Ce(NO3)3(H2O)4 (298 K) by measurement -> formation enthalpy -589 kcal/mol
Na4P4O12 (298 K) by measurement -> formation enthalpy -1170 kcal/mol
KCN (298 K) by measurement -> formation enthalpy -27 kcal/mol
VI3 (R-3, BiI3 type, 298 K) by measurement -> formation enthalpy -67 kcal/mol
InCl (II, 298 K) by measurement -> formation enthalpy -44 kcal/mol
H5IO6 (from solid iodine and gaseous elements) by measurement -> formation enthalpy -186 kcal/mol
K2Se(H2O)14 (298 K) by measurement -> formation enthalpy -1070 kcal/mol
FeTiO3 (298 K) by measurement -> formation enthalpy -296 kcal/mol
GaP (F-43m, sphalerite, 298 K) by measurement -> formation enthalpy -24 kcal/mol
Al(OH)3 (amorphous, 298 K) by measurement -> formation enthalpy -305 kcal/mol
MnP3 (298 K) by measurement -> formation enthalpy -51 kcal/mol
CsBr (298 K) by measurement -> formation enthalpy -98 kcal/mol